compound	melting point (measured) [K]
V	2210
(NH4)2SO4 (decomposes after melting)	786
TaBe12	2120
B (approximate)	2350
Ac (Fm-3m)	1320
O2 (solid, triple point)	54
SrB6 (cubic)	2510
TaCl5	480